Laboratory data

Researchers measured BaTiO3 (cubic, above 120 C transition) and found that its unit cell is a = 4.009 Å.

When CaAl2Si4O12(H2O)2 (wairakite, monoclinic) is measured, the unit cell is a = 13.69 Å, b = 13.68 Å, c = 13.56 Å.

When FePO4(H2O)2 (metastrengite (phosphosiderite)) is measured, the unit cell is a = 5.29 Å, b = 9.77 Å, c = 8.73 Å.

Researchers measured UNi2 (P63/mmc, MgZn2 type) and found that its unit cell is a = 4.963 Å, c = 8.249 Å.

When SnTe (Fm-3m, NaCl structure) is measured, the unit cell is a = 6.304 Å.

When Na4Ti2Si8O22(H2O)5 (penkvilksite-1M) is measured, the unit cell is a = 8.96 Å, b = 8.73 Å, c = 7.39 Å.

Researchers measured TlTlF4 (TlAlF4-related, Pb2_1a setting) and found that its unit cell is a = 8.228 Å, b = 8.348 Å, c = 6.262 Å.

Researchers measured Ca2Os3B5 and found that its unit cell is a = 13.265 Å, b = 4.013 Å, c = 7.971 Å.

Researchers measured ZnP2 (P41212, tetragonal) and found that its unit cell is a = 5.07 Å, c = 18.65 Å.

When W2C (β, hexagonal) is measured, the unit cell is a = 2.99 Å, c = 4.71 Å.

When PmOF (Fm-3m, cubic fluorite) is measured, the unit cell is a = 5.56 Å.

Researchers measured Ca0.47Na0.53Mg0.31Fe0.22Al0.49Si1.98O6 (omphacite, natural mineral) and found that its unit cell is a = 9.575 Å, b = 8.77 Å, c = 5.263 Å.

When La5Ge3 (P63/mcm, Mn5Si3 type) is measured, the unit cell is a = 8.958 Å, c = 6.795 Å.

When YB2 (P6/mmm, AlB2 type) is measured, the unit cell is c = 3.843 Å.

When CaAl2Si3O10(H2O)5.3 (cowlesite) is measured, the unit cell is a = 23.249 Å, b = 30.629 Å, c = 24.964 Å.

When Tl2S (approximately C6) is measured, the unit cell is a = 12.2 Å, c = 18.17 Å.

When Tb (P63/mmc, hcp) is measured, the unit cell is a = 3.604 Å, c = 5.698 Å.

When TlBa2Ca2Cu3O9 (Tl-1223) is measured, the unit cell is a = 3.85 Å.

When Sm2(SO4)3(H2O)8 is measured, the unit cell is a = 13.63 Å, b = 6.802 Å, c = 18.41 Å.

Researchers measured Al13Co4 (τ4, monoclinic) and found that its unit cell is a = 104 Å, c = 84 Å.

Researchers measured KTaO3 (cubic perovskite) and found that its unit cell is a = 3.989 Å.

Researchers measured (NH4)Co(H2O)2Al2(PO4)3 (monoclinic) and found that its unit cell is a = 13.11 Å, b = 10.165 Å, c = 8.742 Å.

Researchers measured Y4Si2O7N2 (J-phase, YAM type, monoclinic) and found that its unit cell is a = 7.558 Å, b = 10.446 Å, c = 10.812 Å.

When FeSe0.88 (P4/nmm, powder, tetragonal PbO-type) is measured, the unit cell is a = 3.768 Å, c = 5.485 Å.